- CuInSe2 (with ZnSe): size of the valence band offset (measured) 0.7 eV
- Al0.70Ga0.30As (derived from level crossings under pressure, with GaAs, GaAs's edge is higher, 8 K): size of the valence band offset (measured) 0.32 eV
- Al2O3 (film, with In0.53Ga0.47As, In0.53Ga0.47As's edge is higher): size of the valence band offset (measured) 3.96 eV
- Si (strained Ge on Si(001), calculated deformation potentials used, with Ge): size of the valence band offset (measured) 0.74 eV
- ZnSe (approximate value, with GaAs, GaAs's edge is higher): size of the valence band offset (measured) 1 eV
- La2Hf2O7 (film, with Si): size of the valence band offset (measured) 2.4 eV
- Al2O3 (film, ALD Al2O3, type I, error 0.20 eV, with Ga2O3, Ga2O3's edge is higher): size of the valence band offset (measured) 0.07 eV
- CuBr (with GaAs): size of the valence band offset (measured) 0.85 eV